{"formula": "Co", "source": "experimental", "cohesive energy [eV per atom]": 4.4}
{"formula": "MgO (Fm-3m, rocksalt (B1))", "source": "experimental", "cohesive energy [eV per atom]": 5.2}
{"formula": "Si (Fd-3m, diamond, sublimation energy at 0 K)", "source": "experimental", "cohesive energy [eV per atom]": 4.6}
{"formula": "Fe (heat of sublimation at 25 C, 298 K)", "source": "experimental", "cohesive energy [eV per atom]": 4.2}
{"formula": "CaS (Fm-3m, rock-salt)", "source": "experimental", "cohesive energy [eV per atom]": 4.8}
{"formula": "Rh ((100) face, kink-site atom binding energy, from ion energy deficit assuming 0.2 eV activation energy)", "source": "experimental", "cohesive energy [eV per atom]": 6.1}
{"formula": "MgO", "source": "experimental", "cohesive energy [eV per atom]": 5.2}
{"formula": "Ir (from enthalpy values)", "source": "experimental", "cohesive energy [eV per atom]": 6.9}
{"formula": "MgBr2", "source": "experimental", "cohesive energy [eV per atom]": 3.1}
{"formula": "SnSe2", "source": "experimental", "cohesive energy [eV per atom]": 3}
{"formula": "Pr (P63/mmc, dhcp)", "source": "experimental", "cohesive energy [eV per atom]": 3.7}
{"formula": "Dy (P63/mmc, hcp)", "source": "experimental", "cohesive energy [eV per atom]": 2.9}
{"formula": "Ni (fcc, sublimation energy)", "source": "experimental", "cohesive energy [eV per atom]": 4.5}
{"formula": "SiO2", "source": "experimental", "cohesive energy [eV per atom]": 6.4}
{"formula": "Cd (P63/mmc, hcp, 0 K)", "source": "experimental", "cohesive energy [eV per atom]": 1.2}
{"formula": "SiC", "source": "experimental", "cohesive energy [eV per atom]": 6.3}
{"formula": "Zr (tabulated as surface binding energy, taken equal to cohesive energy)", "source": "experimental", "cohesive energy [eV per atom]": 6.2}
{"formula": "Ag (fcc, sublimation energy)", "source": "experimental", "cohesive energy [eV per atom]": 2.9}
{"formula": "ScI3", "source": "experimental", "cohesive energy [eV per atom]": 3.2}
{"formula": "V (Im-3m, bcc)", "source": "experimental", "cohesive energy [eV per atom]": 5.3}
{"formula": "Al (sublimation enthalpy)", "source": "experimental", "cohesive energy [eV per atom]": 3.3}
{"formula": "Fe (heat of sublimation at 298 K, 298 K)", "source": "experimental", "cohesive energy [eV per atom]": 4.3}
{"formula": "LiF (Fm-3m, NaCl type)", "source": "experimental", "cohesive energy [eV per atom]": 4.4}
{"formula": "I2 (atomisation enthalpy at 300 K, 300 K)", "source": "experimental", "cohesive energy [eV per atom]": 1.1}
{"formula": "Re", "source": "experimental", "cohesive energy [eV per atom]": 8.1}
{"formula": "MgF2", "source": "experimental", "cohesive energy [eV per atom]": 5.1}
{"formula": "Rb (heat of sublimation at 298 K, 298 K)", "source": "experimental", "cohesive energy [eV per atom]": 0.86}
{"formula": "Pb (0 K)", "source": "experimental", "cohesive energy [eV per atom]": 2}
{"formula": "Pr2O3 (0 K)", "source": "experimental", "cohesive energy [eV per atom]": 6.8}
{"formula": "VF4", "source": "experimental", "cohesive energy [eV per atom]": 4.6}
{"formula": "Y (heat of atomization)", "source": "experimental", "cohesive energy [eV per atom]": 4.5}
{"formula": "GaN", "source": "experimental", "cohesive energy [eV per atom]": 4.5}